{"formula": "Ag (free-electron part, using optical mass)", "source": "experimental", "plasma energy [eV]": 9.2}